| compound | bond length [Å], experimental |
|---|---|
| NaF (Fm-3m, NaCl type, for Na-F) | 2.31 |
| Na2B18Se16 (P-3, average, for Na-Se, 298 K) | 3.306 |